## AlB2 (P6/mmm)
Measured results
unit cell: a = 3.005 Å, c = 3.245 Å

## Cu2ZnGeTe4 (I-42m, stannite, 300 K)
Measured results
unit cell: a = 5.977 Å, c = 11.883 Å

## TbAl (DyAl type)
Measured results
unit cell: a = 5.834 Å, b = 11.37 Å, c = 5.621 Å

## Mn3O4 (powder, tetragonal, solvothermal synthesis at 180 C)
Measured results
unit cell: a = 5.778 Å, c = 9.458 Å

## Mg3B2O6 (kotoite)
Measured results
unit cell: a = 5.398 Å, b = 8.416 Å, c = 4.497 Å

## Cs2SnTe4 (orthorhombic)
Measured results
unit cell: a = 12.688 Å, b = 11.842 Å, c = 7.845 Å

## V40Ti28.4Cr23.6Fe8 (bcc)
Measured results
unit cell: a = 3.042 Å

## Ba7.72Ga13.96Si32.32 (Pm-3n, polycrystal, type-I clathrate, 298 K)
Measured results
unit cell: a = 10.54 Å

## Rb3Ga3Ge7S20 (monoclinic)
Measured results
unit cell: a = 6.77 Å, b = 37.67 Å, c = 6.712 Å

## Sn (gray)
Measured results
unit cell: a = 6.473 Å

## ZnCl2 (P42/nmc, β)
Measured results
unit cell: a = 3.696 Å, c = 10.71 Å

## CaCO3 (orthorhombic)
Measured results
unit cell: a = 7.956 Å, b = 5.732 Å, c = 4.95 Å

## Na7.5(OH)1.5(H2O)7.6Al6Si6O24 (P63, cancrinite type)
Measured results
unit cell: a = 12.756 Å, c = 5.198 Å

## InTi5Sb2 (tetragonal)
Measured results
unit cell: a = 10.738 Å, c = 5.501 Å

## SiI4 (Pa-3, cubic)
Measured results
unit cell: a = 11.99 Å

## FeAs (MnP type (B31))
Measured results
unit cell: a = 6.02 Å, b = 5.43 Å, c = 3.37 Å

## Nd (α, hcp, structure assignment uncertain, 293 K)
Measured results
unit cell: a = 3.657 Å

## Pu (δ′, tetragonal)
Measured results
unit cell: a = 3.326 Å, c = 4.463 Å

## Mg4.95Fe0.05(SiO4)2F1.3(OH)0.7 (chondrodite, P21/b setting, a unique, alpha 109.059 deg)
Measured results
unit cell: a = 4.728 Å, b = 10.254 Å, c = 7.84 Å

## Ta0.60W0.40 (Im-3m, A2 (bcc))
Measured results
unit cell: a = 3.243 Å

## BaIr0.3Co0.7O2.84 (P63/mmc, 10H)
Measured results
unit cell: a = 5.707 Å, c = 23.846 Å

## Fe2SiO4 (fayalite (olivine type))
Measured results
unit cell: a = 4.817 Å, b = 10.477 Å, c = 6.105 Å

## MoC0.67 (Fm-3m, α, B1 type, 40 at.% C)
Measured results
unit cell: a = 4.28 Å

## NiS (P63/mmc, α, NiAs type, 298 K)
Measured results
unit cell: a = 3.439 Å, c = 5.351 Å

## Se (grey hexagonal)
Measured results
unit cell: a = 4.355 Å, c = 4.949 Å

## Ga3Zr (I4/mmm, TiAl3 type (D0_22), face-centred F4/mmm cell)
Measured results
unit cell: a = 5.6 Å

## Bi7Ta3O18 (powder)
Measured results
unit cell: a = 34.016 Å, b = 7.605 Å, c = 6.635 Å

## Ba3Sn2S7
Measured results
unit cell: a = 11.073 Å, b = 6.771 Å, c = 18.703 Å

## Fe3P (I-4, Fe3P type)
Measured results
unit cell: a = 9.107 Å, c = 4.46 Å

## UO2
Measured results
unit cell: a = 5.46 Å

## BeF2 (P3221, α-quartz type)
Measured results
unit cell: a = 4.733 Å, c = 5.179 Å

## HgTe (F-43m, zincblende, 300 K)
Measured results
unit cell: a = 6.463 Å